By experiment, one obtains for KFe(SO4)2(H2O)12 (at 589 nm, cubic) a refractive index of 1.482.
Measurements on Ca3Fe2(SiO4)3 (at 589 nm, demantoid (andradite garnet)) yield a refractive index of 1.88.
Measurements on MgF2 (at 706.525 nm, in the basal plane, 294 K) yield a refractive index of 1.376.
Measurements on Al6(PO4)5(OH)3(H2O)23 (at 589 nm, vashegyite) yield a refractive index of 1.477.
By experiment, one obtains for Ge (infrared (2-20 micron region)) a refractive index of 4.
By experiment, one obtains for Na6(PO4)2(H2O)1 (at 589 nm, in the basal plane) a refractive index of 1.499.
By experiment, one obtains for CeO2 (film, at 550 nm, evaporated) a refractive index of 2.2.
Measurements on Si3N4 (amorphous, film, 280 A film) yield a refractive index of 1.98.